| composition | bond length [Å], measured |
|---|---|
| Tl2O3 (Ia-3, Mn2O3 type (D5_3), average, for Tl-O) | 2.26 |